Reported measurements

## GdFe2 (Fd-3m, MgCu2 type)
Measured results
unit cell: a = 7.396 Å